Laboratory data

composition, source, density [g/cm³]
BiBr3, experimental, 5.604
"CaMnSi2O6 (C2/c, johannsenite)", experimental, 3.45
"NaCa2Si4O10F (P-1, agrellite)", experimental, 2.902
"Ag (technically pure, 298 K)", experimental, 10.515
"NiSO4(H2O)7 (P212121, morenosite)", experimental, 1.93
"CaCO3(H2O)6 (C2/c, directly measured density, 273 K)", experimental, 1.82
"Pb11CrO16 (P6322, santanaite)", experimental, 9.155
LiF (1023 K), experimental, 2.4
Pt0.8481Ir0.1519, experimental, 21.57
"LiH (Fm-3m, NaCl type)", experimental, 0.769
V20Nb20Mo20Ta20W20 (bcc), experimental, 12.4
"K2PtI6 (cubic, 298 K)", experimental, 4.963